Laboratory data

SiC (P63mc, 6H, deep boron-related level, for boron-related D center) | lab-measured | defect level above the valence band 0.58 eV
Si (acceptor (0/-), substitutional, for O) | lab-measured | defect level above the valence band 0.9 eV
Ge (acceptor, for Hg) | lab-measured | defect level above the valence band 0.088 eV
InP (Mn on In site, hole emission from Mn3+, MOVPE-grown p-type, for Mn) | lab-measured | defect level above the valence band 0.25 eV